KMnF4 (monoclinic, 298 K) was studied experimentally, and its unit cell equals c = 5.789 Å.
Cd0.47Mn0.53S (P63mc, wurtzite, phase-boundary composition at 1000 C, along c) was studied experimentally, and its unit cell equals c = 6.581 Å.
Na2S(H2O)5 (orthorhombic) was studied experimentally, and its unit cell equals a = 6.475 Å, b = 12.55 Å.
Li3AsO4 (orthorhombic) was studied experimentally, and its unit cell equals a = 6.279 Å, b = 10.768 Å, c = 4.955 Å.
As measured, BaMg(CO3)2 (R32, powder, norsethite) is found to have a unit cell of a = 5.017 Å, c = 16.77 Å.
ZrO2 (P42/nmc, tetragonal) was studied experimentally, and its unit cell equals a = 5.09 Å, c = 5.18 Å.
As measured, Ca9BaO(PO4)6 (H5_7 type) is found to have a unit cell of a = 9.45 Å, c = 6.89 Å.
ThPt (CrB type) was studied experimentally, and its unit cell equals a = 3.9 Å, b = 11.09 Å, c = 4.454 Å.
Kr (fcc) was studied experimentally, and its unit cell equals a = 5.72 Å.
As measured, TaC (stoichiometric composition) is found to have a unit cell of a = 4.456 Å.
TiCl3 (γ, AlCl3 type) was studied experimentally, and its unit cell equals a = 6.168 Å, b = 10.68 Å, c = 6.257 Å.
Al2Si4O10(OH)2 (pyrophyllite-2M) was studied experimentally, and its unit cell equals a = 5.138 Å, b = 8.91 Å, c = 18.6 Å.
TiCl3 (gamma) was studied experimentally, and its unit cell equals a = 6.14 Å, c = 17.4 Å.
Cs2SnAs2S9 (orthorhombic) was studied experimentally, and its unit cell equals a = 7.386 Å, b = 14.614 Å, c = 14.417 Å.
As measured, GdH3 (fcc, high-pressure phase, extrapolated to ambient pressure) is found to have a unit cell of a = 5.36 Å.
As measured, CaCO3 (vaterite) is found to have a unit cell of a = 4.13 Å.